Measurements on As2O3 (claudetite (monoclinic)) yield a density of 4.23 g/cm³. Measurements on Pr2Pb(GeS4)2 (trigonal, calculated from X-ray cell) yield a density of 4.721 g/cm³. By experiment, one obtains for Cu3P (hexagonal) a density of 7.15 g/cm³. Measurements on U3O8 (given as specific gravity) yield a density of 8.39 g/cm³. Measurements on Ba6Ti17O40 (C2/c, X-ray density) yield a density of 4.8 g/cm³. By experiment, one obtains for Ca3Al2O6 (cubic, theoretical (full) density) a density of 3 g/cm³. By experiment, one obtains for GdH2 (Fm-3m, fluorite) a density of 7.08 g/cm³. By experiment, one obtains for BeB2 (hexagonal, theoretical density) a density of 2.42 g/cm³.